| Compound | $E_g$ (eV) |
|---|---|
| HgI₂ (tetragonal) | 2.13 |
| K₂Hg₃Ge₂S₈ | 2.7 |